Experimental results

LiFeSO4F (tavorite) | experimental | magnetic order antiferromagnetic
YbMnBi2 (P4/nmm, 4 K) | experimental | magnetic order antiferromagnetic